Values from experiment

## Li2SO4
Experimental results
heat of fusion: 7.7 kJ/mol

## Eu (Im-3m, A2 (bcc))
Experimental results
heat of fusion: 8.4 kJ/mol